Values from experiment

Researchers measured MnSe2 and found that its magnetic order is antiferromagnetic. When NpFeGa5 is measured, the magnetic order is antiferromagnetic. When Pd0.999Fe0.001 (giant-moment dilute alloy) is measured, the magnetic order is ferromagnetic. Researchers measured Ni83.58P16.42 (amorphous, very weak itinerant) and found that its magnetic order is ferromagnetic. When CeRh2Si2 (tetragonal) is measured, the magnetic order is antiferromagnetic. When Ni (film, epitaxial film 1-5 atomic layers thick on Ag(100), spins in plane) is measured, the magnetic order is ferromagnetic. When Fe2O3 (R-3c, hematite, weak parasitic ferromagnetism from spin canting above Morin transition) is measured, the magnetic order is antiferromagnetic. Researchers measured KMnF4 (powder, weak ferromagnetism from canting) and found that its magnetic order is antiferromagnetic. Researchers measured LiCu2O2 (Pnma, incommensurate planar helicoidal) and found that its magnetic order is antiferromagnetic. When LaMnO3 (perovskite) is measured, the magnetic order is antiferromagnetic. When MnCoSi (Pnma, TiNiSi type, zero field; metamagnetic) is measured, the magnetic order is antiferromagnetic. When La0.7Sr0.3CoO3 (perovskite) is measured, the magnetic order is ferromagnetic.